{"formula": "Al (600 K)", "source": "measured", "linear thermal expansion coefficient [10⁻⁶/K]": 28.1}
{"formula": "Pb (273 to 573 K)", "source": "measured", "linear thermal expansion coefficient [10⁻⁶/K]": 31.1}
{"formula": "Cu (oxygen-free copper, 99% Cu)", "source": "measured", "linear thermal expansion coefficient [10⁻⁶/K]": 16.9}
{"formula": "Ag2Se (orthorhombic, along a, 295 to 373 K)", "source": "measured", "linear thermal expansion coefficient [10⁻⁶/K]": 19.04}
{"formula": "Co (polycrystal, powder-rolled high-purity strip, 293 to 373 K)", "source": "measured", "linear thermal expansion coefficient [10⁻⁶/K]": 13}
{"formula": "BaTi2O5 (along b, 900 K)", "source": "measured", "linear thermal expansion coefficient [10⁻⁶/K]": 0.86}
{"formula": "MgF2 (along c)", "source": "measured", "linear thermal expansion coefficient [10⁻⁶/K]": 14}
{"formula": "Y2O3 (approximate, one value for several rare-earth oxides, 933 to 1803 K)", "source": "measured", "linear thermal expansion coefficient [10⁻⁶/K]": 9.4}
{"formula": "CaCO3 (calcite, in the basal plane, 300 K)", "source": "measured", "linear thermal expansion coefficient [10⁻⁶/K]": -3.2}
{"formula": "BeO (ceramic, packaging ceramic, density 2.9 g/cm3)", "source": "measured", "linear thermal expansion coefficient [10⁻⁶/K]": 7.2}
{"formula": "As2S3 (amorphous)", "source": "measured", "linear thermal expansion coefficient [10⁻⁶/K]": 26.1}
{"formula": "ZrSi2 (orthorhombic)", "source": "measured", "linear thermal expansion coefficient [10⁻⁶/K]": 9.7}
{"formula": "MgF2 (tetragonal, along a)", "source": "measured", "linear thermal expansion coefficient [10⁻⁶/K]": 9.4}
{"formula": "Be (along c, 291 to 593 K)", "source": "measured", "linear thermal expansion coefficient [10⁻⁶/K]": 11}
{"formula": "CuInSe2 (I-42d, chalcopyrite, along a)", "source": "measured", "linear thermal expansion coefficient [10⁻⁶/K]": 11.4}
{"formula": "Si3N4 (ceramic, pressureless sintered, 273 to 1273 K)", "source": "measured", "linear thermal expansion coefficient [10⁻⁶/K]": 3.2}